Experimental results

In the laboratory, Na2SO4(H2O)10 (P21/c, mirabilite, specific gravity) shows a density of 1.5 g/cm³.
According to lab measurements, MgAl2O4 (spinel, natural stone) has a density of 3.6 g/cm³.
According to lab measurements, Mg3(AsO4)2(H2O)8 (hoernesite) has a density of 2.61 g/cm³.
According to lab measurements, Pt (298 K) has a density of 21.7 g/cm³.
According to lab measurements, Pt0.798Ir0.202 (Pt-20 wt% Ir) has a density of 21.6 g/cm³.
According to lab measurements, LiAlSiO4 (hexagonal scalenohedral) has a density of 2.64 g/cm³.
In the laboratory, SrCO3 (strontianite, natural, 0.3 wt% BaO, 0.15 wt% CaO) shows a density of 3.65 g/cm³.
In the laboratory, Ca3Al2O6 (cubic) shows a density of 3.06 g/cm³.
In the laboratory, Cr2(SO3)3 shows a density of 2.2 g/cm³.
In the laboratory, Co(NH3)3(NO2)3 (orthorhombic, 298 K) shows a density of 1.992 g/cm³.
In the laboratory, Ru7B3 shows a density of 10.789 g/cm³.
According to lab measurements, FeTiO3 (ilmenite, approximate specific gravity of mineral) has a density of 4.7 g/cm³.